Reported measurements

## Ba0.6K0.4Fe2As2 (I4/mmm, ThCr2Si2 type, x approximately 0.4)
Measured results
superconducting temperature: 38 K

## Lu3Ru4Ge13 (Pr3Rh4Sn13 type, cP40)
Measured results
superconducting temperature: 2.3 K